Experimental results

Au2Mn (body-centred tetragonal) | experimental | magnetic order antiferromagnetic
Nd (low temperature) | experimental | magnetic order antiferromagnetic
PrCo2Ge2 | experimental | magnetic order antiferromagnetic
(Bi0.96Fe0.04)2Te3 (easy axis perpendicular to base plane) | experimental | magnetic order ferromagnetic
SrFe12O19 (P63/mmc, magnetoplumbite) | experimental | magnetic order ferrimagnetic
Ba2Co2Fe12O22 (Y-type hexagonal ferrite) | experimental | magnetic order ferrimagnetic
FeF3 (canted, weak ferromagnet) | experimental | magnetic order antiferromagnetic
BiFeO3 (R3c, rhombohedral perovskite, G-type with 62 nm cycloidal modulation) | experimental | magnetic order antiferromagnetic
HgCr2S4 | experimental | magnetic order antiferromagnetic
NdS1.47 | experimental | magnetic order ferromagnetic
Ni (Im-3m, film, bcc, grown on GaAs(100), thickness up to 3.5 nm) | experimental | magnetic order ferromagnetic
LaMnO3 (alternately aligned ferromagnetic planes) | experimental | magnetic order antiferromagnetic